Reported measurements

composition	longitudinal speed of sound (experimental) [km/s]
Ca3Al2(SiO4)3 (Ia-3d, grossular (garnet))	9.31
PbS (galena, along [111], 298 K)	3.52